Values from experiment

As measured, PrNi5 (P6/mmm, CaCu5 type, X-ray density from lattice constants) is found to have a density of 8.55 g/cm³. As measured, Am (Fm-3m, β, fcc) is found to have a density of 13.65 g/cm³. As measured, Zn4(PO4)2(OH)2(H2O)3 (spencerite) is found to have a density of 3.145 g/cm³. As measured, Nb5As3 (Pnma, Hf5As3 type, X-ray density) is found to have a density of 8.46 g/cm³. Rb4Sn5P4Se20 (trigonal, calculated from X-ray cell) was studied experimentally, and its density equals 4.666 g/cm³. As measured, ZrB12 (cubic, theoretical (X-ray) density) is found to have a density of 3.63 g/cm³. As measured, Al3Nb (I4/mmm, tetragonal) is found to have a density of 4.54 g/cm³. As measured, CaB2Si2O8 (Pnma, danburite, X-ray density from cell) is found to have a density of 2.995 g/cm³.